Experimental results

In the laboratory, NH4H2PO4 (293 K) shows a piezoelectric coefficient d36 of 49.4 pC/N.

In the laboratory, NH4H2PO4 (tetragonal -42m, 298 K) shows a piezoelectric coefficient d36 of 52 pC/N.

According to lab measurements, KH2PO4 (213 K) has a piezoelectric coefficient d36 of 39.7 pC/N.

In the laboratory, KH2PO4 (sign convention uncertain, 243 K) shows a piezoelectric coefficient d36 of 29 pC/N.

In the laboratory, KH2PO4 (tetragonal paraelectric, 298 K) shows a piezoelectric coefficient d36 of 20.9 pC/N.

In the laboratory, KH2PO4 (tetragonal, 293 K) shows a piezoelectric coefficient d36 of -20.9 pC/N.

In the laboratory, KH2PO4 (sign convention uncertain, 153 K) shows a piezoelectric coefficient d36 of 135 pC/N.

In the laboratory, Li2SO4(H2O) shows a piezoelectric coefficient d36 of 1.1 pC/N.

According to lab measurements, Li2SO4(H2O) (monoclinic, point group 2) has a piezoelectric coefficient d36 of -4.2 pC/N.

According to lab measurements, NH4H2PO4 (tetragonal paraelectric, 293 K) has a piezoelectric coefficient d36 of -48.37 pC/N.

According to lab measurements, NaNH4SeO4(H2O)2 (phase I, orthorhombic, 298 K) has a piezoelectric coefficient d36 of 10 pC/N.

In the laboratory, Li2SO4(H2O) (left crystal, Y parallel b, Z parallel c) shows a piezoelectric coefficient d36 of 1.1 pC/N.